Reported measurements

Researchers measured ZrBr4 (at triple point) and found that its heat of fusion is 30 kJ/mol. Researchers measured Se and found that its heat of fusion is 6.7 kJ/mol. Researchers measured P4O10 and found that its heat of fusion is 27 kJ/mol. Researchers measured Na2B4O7 (triclinic) and found that its heat of fusion is 81 kJ/mol. Researchers measured Fe3O4 (magnetite) and found that its heat of fusion is 138 kJ/mol. When KPO3 is measured, the heat of fusion is 20 kJ/mol. When Co is measured, the heat of fusion is 17 kJ/mol. When N2 (solid) is measured, the heat of fusion is 0.72 kJ/mol. When Na2S4 is measured, the heat of fusion is 29 kJ/mol. When NaClO3 (533 K) is measured, the heat of fusion is 21 kJ/mol. When Ba (Im-3m, bcc) is measured, the heat of fusion is 7.1 kJ/mol. Researchers measured Re and found that its heat of fusion is 33 kJ/mol. Researchers measured Te and found that its heat of fusion is 19 kJ/mol. When HgBr2 is measured, the heat of fusion is 17 kJ/mol. When CaB4O7 is measured, the heat of fusion is 113 kJ/mol. When TcF6 is measured, the heat of fusion is 4.6 kJ/mol. Researchers measured RbI and found that its heat of fusion is 22 kJ/mol. Researchers measured Tl2S (hexagonal) and found that its heat of fusion is 23 kJ/mol. When Se (trigonal) is measured, the heat of fusion is 6.2 kJ/mol. Researchers measured BaSO4 (high-temperature form I) and found that its heat of fusion is 41 kJ/mol. Researchers measured Cd and found that its heat of fusion is 6.4 kJ/mol. When N2 (solid) is measured, the heat of fusion is 0.72 kJ/mol. When Sn is measured, the heat of fusion is 7.2 kJ/mol. Researchers measured MgO (cubic) and found that its heat of fusion is 77 kJ/mol.